composition, source, melting point [°C]
SiO2 (cristobalite), measured, 1702
CdSiO3, measured, 1242
"LiYF4 (I41/a, scheelite, Nd-doped)", measured, 825
LaCrO3, measured, 2430
"PtIn2 (Fm-3m, CaF2 type (C1), incongruent, peritectic)", measured, 1039
H3PO3, measured, 74.4
GeCl2F2 (triple point), measured, -51.8
Y2O3, measured, 2465
Rh0.202Ni0.798, measured, 1490
I2ClSbCl6, measured, 70
"RbPbBP2O8 (tetragonal, congruent)", measured, 750
"MoSi2 (tetragonal, approximate)", measured, 2030
Gd2GeSe5, measured, 1090
Lu2O3, measured, 2487
"ZrBr4 (under pressure, sublimes at 356 C)", measured, 450
"Nb3Sn (A15, incongruent, peritectic, A15 phase with about 18 at.% Sn)", measured, 2130
TaN, measured, 2980
"BN (h-BN, graphite-like, under nitrogen)", measured, 3000
Ta2C, measured, 3400
"KN3 (body-centred tetragonal, in vacuum)", measured, 350
NO (solid), measured, -161
BeB12, measured, 2300
P4S3 (congruent), measured, 174
Cd, measured, 321.7